Reported measurements

Task: give the experimental result for Na2S2O4 (for S-S).
Answer: bond length 2.4 Å

Q: What bond length has been measured for (NH4)2SO4 (paraelectric, N(2)-H(6), for N-H, 298 K)?
A: 0.99 Å.